Researchers measured Yb0.12Y2.88Al5O12 (151 K) and found that its thermal conductivity is 16 W/(m K). When SrSO4 (celestite, crystal orientation unknown, 273 K) is measured, the thermal conductivity is 1.9 W/(m K). Researchers measured UO2 (1089 K) and found that its thermal conductivity is 3.1 W/(m K). Researchers measured Fe2SiO4 (296 K) and found that its thermal conductivity is 3.5 W/(m K). When Sn (body-centred tetragonal, 298 K) is measured, the thermal conductivity is 67 W/(m K). Researchers measured Al2O3 (ceramic, 99.9% alumina, transparent grade, 1073 K) and found that its thermal conductivity is 6.3 W/(m K). Researchers measured PbTe (purest samples, 300 K) and found that its thermal conductivity is 2 W/(m K). Researchers measured AlN (ceramic, Y2O3-doped sintered substrate, non-wetting second phase) and found that its thermal conductivity is 182 W/(m K). When BeO (873 K) is measured, the thermal conductivity is 60 W/(m K). Researchers measured CuI (298 K) and found that its thermal conductivity is 1.7 W/(m K). When SiO2 (amorphous, fused quartz, 400 K) is measured, the thermal conductivity is 1.5 W/(m K). When Si (4e+14 carriers per cm³, P-doped, 77 K) is measured, the thermal conductivity is 1500 W/(m K). Researchers measured Mo (bcc, 298 K) and found that its thermal conductivity is 147 W/(m K). Researchers measured Cu0.71Zn0.29 (brass, composition converted from weight percent, 273.15 K) and found that its thermal conductivity is 106 W/(m K). Researchers measured C (Fd-3m, diamond, type II, 773 K) and found that its thermal conductivity is 850 W/(m K). Researchers measured Sb (rhombohedral, 298 K) and found that its thermal conductivity is 24 W/(m K). Researchers measured SiC (298 K) and found that its thermal conductivity is 251 W/(m K). Researchers measured AlN (ceramic, electronic substrate material, typical value) and found that its thermal conductivity is 150 W/(m K). When Ti (298 K) is measured, the thermal conductivity is 21 W/(m K). Researchers measured NbC (296 K) and found that its thermal conductivity is 14 W/(m K). Researchers measured Mo (Im-3m, bcc, 293 K) and found that its thermal conductivity is 141 W/(m K). When SiO2 (quartz, along c, 400 K) is measured, the thermal conductivity is 7.6 W/(m K). Researchers measured Fe (293 K) and found that its thermal conductivity is 75 W/(m K). Researchers measured Cu (293 K) and found that its thermal conductivity is 384 W/(m K). When SiO2 (amorphous, fused quartz, 311 K) is measured, the thermal conductivity is 1.5 W/(m K). When Al2SiO4F2 (topaz, along c, 298 K) is measured, the thermal conductivity is 23 W/(m K). Researchers measured CuFe2O4 (approximate, 298 K) and found that its thermal conductivity is 6.3 W/(m K). Researchers measured Be3Al2Si6O18 (beryl, natural aquamarine, along a, 311 K) and found that its thermal conductivity is 4.4 W/(m K). Researchers measured TiO2 (polycrystal, 1000 K) and found that its thermal conductivity is 3.5 W/(m K). Researchers measured La2Zr2O7 (ceramic, 1073 K) and found that its thermal conductivity is 1.6 W/(m K). Researchers measured Al2O3 (ceramic, approximate, pure alumina, 773 K) and found that its thermal conductivity is 10 W/(m K). When Pd (273 K) is measured, the thermal conductivity is 75 W/(m K).